As measured, Ba3CaTa2O9 (ceramic, perovskite, microwave, about 7 GHz) is found to have a static permittivity of 30.
As measured, CaCO3 (aragonite, along c) is found to have a static permittivity of 6.6.
As measured, CuInSe2 is found to have a static permittivity of 13.6.
As measured, BaTiO3 (ceramic, poled, along poling axis, constant stress, low signal, 298 K) is found to have a static permittivity of 1700.